Laboratory data

## W (rounded to nearest 10 C)
Measured results
melting point: 3400 °C

## DyI3
Measured results
melting point: 955 °C